Q: What static permittivity has been measured for Al2O3 (α, at 10 kHz, along c, 298 K)?
A: 11.5.

Task: give the experimental result for LiTaO3 (clamped, in the basal plane, 298 K).
Answer: static permittivity 41

Task: give the experimental result for Ca(Gd0.5Nb0.5)O3 (ceramic, perovskite, microwave frequency).
Answer: static permittivity 26

Task: give the experimental result for ZnS (film, evaporated film, 298 K).
Answer: static permittivity 8.2

Q: What static permittivity has been measured for Lu2O3 (film, ALD film 3-30 nm on Si)?
A: 11.

Task: give the experimental result for Pb(Mg0.21667Nb0.43333Ti0.35)O3 (film, thin film, at 1 kHz, along [001]).
Answer: static permittivity 2200

Q: What static permittivity has been measured for ZnO (P63mc, wurtzite, constant strain, along c)?
A: 8.84.

Q: What static permittivity has been measured for CdSe (along c)?
A: 10.65.

Task: give the experimental result for KH2PO4 (along a).
Answer: static permittivity 43.7

Q: What static permittivity has been measured for Al2O3 (polycrystal, at 9.375 GHz, commercial fibre, >99% Al2O3)?
A: 9.

Q: What static permittivity has been measured for LiTaO3 (approximate typical value)?
A: 46.

Q: What static permittivity has been measured for Pb0.40Ca0.60(Ca0.33Nb0.67)O3 (ceramic, perovskite, microwave frequency, >94% dense)?
A: 55.75.